Values from experiment

- CeB6 (X-ray density, nominal MB6): density (experimental) 4.798 g/cm³
- Yb(NO3)3(H2O)5: density (experimental) 2.68 g/cm³
- BiTe (P-3m1, tsumoite, natural mineral, directly measured): density (experimental) 8.16 g/cm³
- SiO2 (amorphous, film, thermal oxide grown in wet atmosphere): density (experimental) 2.18 g/cm³
- SrFe12O19 (P63/mmc, M-type hexagonal): density (experimental) 5.101 g/cm³
- AmF3 (hexagonal, 298 K): density (experimental) 9.53 g/cm³
- NpCl4 (I41/amd, ThCl4 type, body-centred tetragonal, X-ray density): density (experimental) 4.92 g/cm³
- V (listed as specific gravity): density (experimental) 5.96 g/cm³
- PbTe (altaite, 293 K): density (experimental) 8.16 g/cm³
- Bi (printed as specific gravity): density (experimental) 9.9 g/cm³
- KAl3Si3O10(OH)2 (muscovite, specific gravity of pigment): density (experimental) 2.89 g/cm³
- Pb (hydrogen-reduced from oxide and hammered, 293 K): density (experimental) 11.336 g/cm³
- MgSiO3 (orthopyroxene): density (experimental) 3.204 g/cm³
- Be3Al2Si6O18 (beryl, synthetic emerald, Cr-doped): density (experimental) 2.65 g/cm³
- Cu(UO2)3(SeO3)3(OH)2(H2O)7 (marthozite): density (experimental) 4.4 g/cm³
- MnNbOF5(H2O)4 (powder, orthorhombic): density (experimental) 2.76 g/cm³
- Ni3S2 (heazlewoodite): density (experimental) 5.867 g/cm³
- Ca4F1.5(OH)0.5Si2O7 (P21/c, cuspidine, X-ray density): density (experimental) 2.982 g/cm³
- NaNO3 (R-3c, nitratite): density (experimental) 2.29 g/cm³
- U0.8Pu0.2N (Fm-3m, rock-salt): density (experimental) 14.31 g/cm³
- CoCl2 (298 K): density (experimental) 3.367 g/cm³
- NpO2 (Fm-3m, fluorite): density (experimental) 11.14 g/cm³
- (ZrO2)0.98(Y2O3)0.01(Nd2O3)0.01 (ceramic, tetragonal, coated starting powder): density (experimental) 5.97 g/cm³
- Cu (polycrystal, electrodeposited, fluoborate bath): density (experimental) 8.926 g/cm³